Measured properties

- CuInSe2 (300 K): hole mobility (measured) 10 cm²/(V s)
- GaP (F-43m, 1e+19 carriers per cm³, zincblende, 300 K): hole mobility (measured) 30 cm²/(V s)
- MnO (Li-doped, p-type, small-polaron hopping, 298 K): hole mobility (measured) 3e-05 cm²/(V s)
- LaCuOSe (film, epitaxial, heavily Mg-doped, p-type, Hall): hole mobility (measured) 4 cm²/(V s)
- GaAs (film, 4e+19 carriers per cm³, p-type, Si- or Ge-doped, LPE layer, Hall): hole mobility (measured) 18 cm²/(V s)
- SmB66 (2.7e+16 carriers per cm³, Hall, 300 K): hole mobility (measured) 15 cm²/(V s)
- Si (Fd-3m, diamond cubic, majority carrier, 300 K): hole mobility (measured) 470 cm²/(V s)
- GaAs (relatively pure material, 300 K): hole mobility (measured) 400 cm²/(V s)
- Si (Fd-3m, diamond): hole mobility (measured) 471 cm²/(V s)
- AlSb (F-43m, 3e+16 carriers per cm³, zincblende, p-type, 195 K): hole mobility (measured) 740 cm²/(V s)
- Si (Fd-3m, diamond, near-intrinsic, drift, 300 K): hole mobility (measured) 480 cm²/(V s)
- CeFe4Sb12 (Im-3, polycrystal, 5.5e+21 carriers per cm³, filled skutterudite, Hall, 298 K): hole mobility (measured) 1.5 cm²/(V s)